Laboratory data

## Ag2S (P21/c, acanthite)
Experimental results
density: 7.21 g/cm³

## Pb (given as specific gravity, 293 K)
Experimental results
density: 11.35 g/cm³

## Na2O
Experimental results
density: 2.395 g/cm³

## Ca2Al2Si3O10(OH)2 (polycrystal, prehnite, specific gravity, natural gem)
Experimental results
density: 2.88 g/cm³

## Si2S2Br4 (orthorhombic)
Experimental results
density: 2.945 g/cm³

## K3Th(NO3)7
Experimental results
density: 2.769 g/cm³

## Pb5Sb4S11 (α, boulangerite, monoclinic)
Experimental results
density: 5.98 g/cm³

## Pb3U8O27(H2O)10 (Pban, masuyite, measured specific gravity)
Experimental results
density: 5.08 g/cm³

## Al2O3 (γ, 293 K)
Experimental results
density: 3.65 g/cm³

## CuS (covellite, specific gravity)
Experimental results
density: 4.68 g/cm³

## Al2SiO5 (Pnma, sillimanite, specific gravity, natural mineral)
Experimental results
density: 3.2 g/cm³

## K (solid at melting point, 335.25 K)
Experimental results
density: 0.851 g/cm³

## LiB3O5 (orthorhombic)
Experimental results
density: 2.48 g/cm³

## IrP2 (P21/c, arsenopyrite, 298 K)
Experimental results
density: 9.25 g/cm³

## BiI3 (hexagonal, 288 K)
Experimental results
density: 5.778 g/cm³

## Mg (listed as specific gravity)
Experimental results
density: 1.74 g/cm³

## Mg(NO3)2(H2O)6 (P21/c, nitromagnesite, X-ray density from cell)
Experimental results
density: 1.64 g/cm³

## BaHgSnSe4 (orthorhombic, calculated from X-ray cell)
Experimental results
density: 5.918 g/cm³

## Sb (rhombohedral)
Experimental results
density: 6.618 g/cm³

## WCl6 (P-3m1)
Experimental results
density: 3.52 g/cm³

## HoB12 (cubic, theoretical density)
Experimental results
density: 4.67 g/cm³

## Er (P63/mmc, hcp)
Experimental results
density: 9.066 g/cm³

## PrRu2Zn20 (Fd-3m, CeCr2Al20 type, 298 K)
Experimental results
density: 7.443 g/cm³

## Pb (fcc)
Experimental results
density: 11.38 g/cm³

## Au (approximate, rounded value)
Experimental results
density: 19.3 g/cm³

## WB (α, tetragonal, theoretical density)
Experimental results
density: 16 g/cm³

## ZnBr2 (298 K)
Experimental results
density: 4.2 g/cm³

## TlReO4
Experimental results
density: 6.89 g/cm³

## Mg(OH)2
Experimental results
density: 2.38 g/cm³

## Li0.99Sb5.67S9 (P-1, X-ray density)
Experimental results
density: 4.32 g/cm³

## LiAlSi2O6 (spodumene)
Experimental results
density: 3.153 g/cm³

## MgTi2O5
Experimental results
density: 3.66 g/cm³